## Pb7Ca2Al12Si36O99(H2O)32 (Amm2, at 589 nm, maricopaite, middle principal value)
Experimental results
refractive index: 1.58

## Na2Mg(B6O8(OH)4)2(H2O)4 (P21/c, at 589 nm, aristarainite, greatest principal value)
Experimental results
refractive index: 1.523

## ZnGeP2 (at 4700 nm, along c)
Experimental results
refractive index: 3.1549

## ZnSe (at 476 nm, 300 K)
Experimental results
refractive index: 2.826

## CdSe (at 632.8 nm)
Experimental results
refractive index: 2.74

## Na2K3Cl5 (at 589 nm, NaCl-KCl solid solution)
Experimental results
refractive index: 1.5085

## CuGaSe2 (at 6000 nm, tetragonal, in the basal plane)
Experimental results
refractive index: 2.7133

## CaCO3 (Pnma, at 587.57 nm, aragonite, greatest principal value, 593 K)
Experimental results
refractive index: 1.6768

## HgS (at 600 nm, in the basal plane)
Experimental results
refractive index: 2.9

## K3Sc(SO4)3 (at 589 nm, monoclinic, least principal value)
Experimental results
refractive index: 1.531

## Fe(UO2)2(AsO4)2(H2O)8 (at 589 nm, metakahlerite, along c)
Experimental results
refractive index: 1.608

## CaMg0.97Fe0.03(CO3)2 (R-3, at 535 nm, dolomite, along c)
Experimental results
refractive index: 1.505

## CaF2 (Fm-3m, at 589.47 nm, fluorite, relative to vacuum, 291 K)
Experimental results
refractive index: 1.4342

## KAlSi2O6 (I41/a, at 589 nm, leucite, in the basal plane)
Experimental results
refractive index: 1.508

## NaCl (infrared optical material)
Experimental results
refractive index: 1.49

## ZrSiO4 (I41/amd, at 589 nm, zircon, in the basal plane)
Experimental results
refractive index: 1.94